## Pt (200 K)
Lab-measured results
thermal conductivity: 72.4 W/(m K)

## Ga2O3 (β, along [001])
Lab-measured results
thermal conductivity: 13 W/(m K)

## GaAs (zincblende, 298 K)
Lab-measured results
thermal conductivity: 44 W/(m K)

## B3.85C (ceramic, 1% porosity, 300 K)
Lab-measured results
thermal conductivity: 30 W/(m K)

## ThO2 (sample density 9.11 g/cm3, 1000 K)
Lab-measured results
thermal conductivity: 3.67 W/(m K)

## Nd (300 K)
Lab-measured results
thermal conductivity: 16.5 W/(m K)

## BeO (single crystal or low-porosity sintered, 673 K)
Lab-measured results
thermal conductivity: 92.9 W/(m K)

## Pt (500 K)
Lab-measured results
thermal conductivity: 70 W/(m K)

## Bi10Sb30Te60 (3.5e+19 carriers per cm³, p-type, in the basal plane, 300 K)
Lab-measured results
thermal conductivity: 1.4 W/(m K)

## Al (Fm-3m, fcc, 99.996% purity, 298 K)
Lab-measured results
thermal conductivity: 234 W/(m K)

## ZrO2 (ceramic)
Lab-measured results
thermal conductivity: 2.7 W/(m K)

## Zr (polycrystal, reactor grade, cold-worked and annealed)
Lab-measured results
thermal conductivity: 22 W/(m K)

## Bi (along c, 291 K)
Lab-measured results
thermal conductivity: 6.66 W/(m K)

## CaF2
Lab-measured results
thermal conductivity: 9.7 W/(m K)

## Al2O3 (sapphire, Ti-doped laser crystal)
Lab-measured results
thermal conductivity: 33 W/(m K)

## Cu (298 K)
Lab-measured results
thermal conductivity: 396.5 W/(m K)